FeNb₂O₆ possesses a band gap of 2.08 eV.

With a band gap of 0.88 eV, NbO₂ is a semiconductor.

The band gap of NbS₃ (P21/m) is 0.38 eV.

PtNb is a metal, with no band gap.